Laboratory data

composition	refractive index (experimental)
CeO2 (at 589 nm)	2.3
Ca1.99Fe1.075Al1.99Si2.945O12(OH) (at 589 nm, epidote, natural, greatest principal value)	1.8
Ce2(SO4)3(H2O)4 (P21/c, at 589 nm, monoclinic, middle principal value)	1.6
GeO2 (amorphous, film, at 550 nm)	1.6
NaAlSi3O8 (at 589 nm, analbite, greatest principal value)	1.5
Mg(NO3)2(H2O)6 (at 589 nm, greatest principal value)	1.5
SiO2 (amorphous, at 253.7 nm, fused silica)	1.5
SiO2 (P41212, at 589 nm, α-cristobalite, in the basal plane)	1.5
AlSb (at 4500 nm)	3.2
FeAsO4(H2O)2 (at 589 nm, scorodite, natural mineral, greatest principal value)	1.8
NH4H2PO4 (at 1000 nm, tetragonal, along c)	1.5
VOSO4 (at 589 nm, least principal value)	1.7
SiO2 (amorphous, film, at 550 nm, sputtered film)	1.5
KGaSi3O8 (at 589 nm, least principal value)	1.5
Na0.87Ca0.13Al1.13Si2.87O8 (at 589 nm, plagioclase (oligoclase-albite), natural, An13, middle principal value)	1.5
NaBr (at 5000 nm)	1.6
InAs (F-43m, at 413.3 nm, zincblende)	3.2
NaNO2 (at 1014 nm, along b)	1.4
GaAs (at 900 nm)	3.6
Si (at 550 nm, 300 K)	4.1
Ir (at 476.8 nm)	1.9
W (at 619.9 nm)	3.6
CaTiO3 (at 589 nm, perovskite, middle principal value)	2.3
SiO2 (at 396.848 nm, α-quartz, along c, 291 K)	1.6